{"formula": "AgI (P63mc, β, wurtzite, approximate, for Ag)", "source": "measured", "Frenkel pair formation energy [eV]": 0.7}
{"formula": "BaF2 (anion Frenkel enthalpy, for F)", "source": "measured", "Frenkel pair formation energy [eV]": 1.81}
{"formula": "Cu (stage I stored energy release per interstitial-vacancy pair, deuteron-irradiated, for Cu)", "source": "measured", "Frenkel pair formation energy [eV]": 5.2}
{"formula": "AgI (ZnO type)", "source": "measured", "Frenkel pair formation energy [eV]": 0.69}
{"formula": "AgCl (for Ag, 433 to 653 K)", "source": "measured", "Frenkel pair formation energy [eV]": 1.44}
{"formula": "AgCl (enthalpy term of the linear-in-T free enthalpy, macrocrystals, for Ag)", "source": "measured", "Frenkel pair formation energy [eV]": 1.44}
{"formula": "CaF2 (for F, 913 to 1193 K)", "source": "measured", "Frenkel pair formation energy [eV]": 2.81}
{"formula": "AgCl (analysed with Debye-Hückel interactions, for Ag)", "source": "measured", "Frenkel pair formation energy [eV]": 1.55}
{"formula": "AgCl (for Ag)", "source": "measured", "Frenkel pair formation energy [eV]": 1.452}
{"formula": "SrF2 (Fm-3m, fluorite, anion Frenkel pair, well below Tc, for F)", "source": "measured", "Frenkel pair formation energy [eV]": 2.4}
{"formula": "Na2S (for Na, 623 to 1073 K)", "source": "measured", "Frenkel pair formation energy [eV]": 1.77}
{"formula": "AgBr (for Ag)", "source": "measured", "Frenkel pair formation energy [eV]": 1.134}
{"formula": "CaF2 (anion Frenkel pair formation enthalpy, for F, 300 to 1200 K)", "source": "measured", "Frenkel pair formation energy [eV]": 2.74}
{"formula": "AgCl (corrected for defect association, for Ag)", "source": "measured", "Frenkel pair formation energy [eV]": 1.42}
{"formula": "AgBr (per Frenkel pair, enthalpy, for Ag)", "source": "measured", "Frenkel pair formation energy [eV]": 1.2}
{"formula": "CaF2 (for F)", "source": "measured", "Frenkel pair formation energy [eV]": 2.8}